Reported measurements

| composition | Néel temperature [K], measured |
|---|---|
| GdBa2Cu3O7 (rare-earth moment ordering, oxygen content near 7) | 2.25 |